Experimental results

formula, source, melting point [°C]
Na4P2O7(H2O)10 (incongruent), measured, 70
GaP (under 33 atm phosphorus vapour), measured, 1467
Ga2Br4, measured, 164.5
SeOBr2, measured, 41.4
K3CO3F (incongruent), measured, 688
Cs2TiBr6 (in sealed capillary), measured, 720
"N2H4 (P21/m, monoclinic)", measured, 1.54
CaWO4, measured, 1555
Ca(NO3)2(H2O)4 (semi-congruent), measured, 47
Pb (99.7% purity), measured, 327
Si (diamond cubic), measured, 1415
CaCl2(H2O)6, measured, 30.08